Q: What band gap has been measured for GaTlSnS4 (β, cubic)?
A: 2.5 eV.

Task: give the experimental result for Tl6SeI4 (P4/mnc, direct).
Answer: band gap 1.86 eV

Task: give the experimental result for CdS (approximate value).
Answer: band gap 2.5 eV

Task: give the experimental result for HfS2 (indirect, bulk, approximate).
Answer: band gap 2.1 eV

Task: give the experimental result for GaAs (cubic, 300 K).
Answer: band gap 1.42 eV

Q: What band gap has been measured for AlN (P63mc, wurtzite, direct, excitonic contribution near edge, optical absorption, 77 K)?
A: 6.23 eV.

Q: What band gap has been measured for LaTiO3 (perovskite, Mott insulator)?
A: 0.2 eV.

Task: give the experimental result for Ga2PbGeSe6.
Answer: band gap 2.25 eV

Q: What band gap has been measured for Na4MgGe2Se6?
A: 2.53 eV.

Q: What band gap has been measured for GaSb (thermal gap, extrapolated to 0 K, 0 K)?
A: 0.8 eV.

Q: What band gap has been measured for In0.84Ga0.16As0.34P0.66 (film, 2.3e+16 carriers per cm³, p-type, Zn-doped, 300 K)?
A: 1.14 eV.

Q: What band gap has been measured for Ru2Si3 (low-temperature, thermal gap, approximate)?
A: 0.7 eV.

Q: What band gap has been measured for GaP (cubic, indirect)?
A: 2.2 eV.

Q: What band gap has been measured for GaN (P63mc, wurtzite, direct (Γ, A valence band), extrapolated to 0 K, 0 K)?
A: 3.51 eV.

Task: give the experimental result for Y2O3 (approximate).
Answer: band gap 6.0 eV

Task: give the experimental result for Ag2CO3.
Answer: band gap 2.5 eV

Q: What band gap has been measured for Cd0.7Zn0.3O (P63mc, film, wurtzite, 298 K)?
A: 1.9 eV.

Task: give the experimental result for Si (Fd-3m, diamond, low doping, 77 K).
Answer: band gap 1.17 eV

Q: What band gap has been measured for Cu2ZnSiS4 (α, orthorhombic)?
A: 3.04 eV.

Q: What band gap has been measured for As2Se3 (indirect, optical absorption and photoconduction)?
A: 2.0 eV.

Task: give the experimental result for AlN (P63mc, wurtzite, direct, polarisation average, 298 K).
Answer: band gap 6.2 eV

Q: What band gap has been measured for Bi2Se3 (R-3m, tetradymite, 298 K)?
A: 0.27 eV.

Q: What band gap has been measured for GaN (P63mc, wurtzite, 298 K)?
A: 3.34 eV.

Q: What band gap has been measured for Al0.3Ga0.7As (direct, 298 K)?
A: 1.87 eV.

Q: What band gap has been measured for SiC (R3m, 33R)?
A: 3.0 eV.

Q: What band gap has been measured for KTaO3 (interband Faraday rotation, 77 K)?
A: 3.79 eV.

Q: What band gap has been measured for Ru2Si3 (polycrystal, room-temperature modification, approximate thermal gap, resistivity vs temperature, 1050 to 1300 K)?
A: 0.7 eV.

Task: give the experimental result for CrSb2 (Pnnm, marcasite/loellingite type, thermal gap, from slope Eg/2kT, resistivity vs temperature, 300 to 550 K).
Answer: band gap 0.16 eV

Task: give the experimental result for BaB2O4 (direct).
Answer: band gap 6.2 eV

Q: What band gap has been measured for ZnIn2Se4 (direct, absorption, 85 K)?
A: 2.05 eV.

Q: What band gap has been measured for K2Hg3Ge2S8 (monoclinic)?
A: 2.7 eV.

Q: What band gap has been measured for BaSi2 (approximate value)?
A: 1.3 eV.